When Ni2Si (1143 to 1343 K) is measured, the linear thermal expansion coefficient is 19 10⁻⁶/K.
When KNbO3 (along a, 273 to 383 K) is measured, the linear thermal expansion coefficient is 5.01 10⁻⁶/K.